Values from experiment

composition, source, shear modulus [GPa]
"Al ((111) face, relaxed modulus for {111}<11-2> slip system, derived from measured elastic constants, not polycrystal average, along [11-2])", measured, 27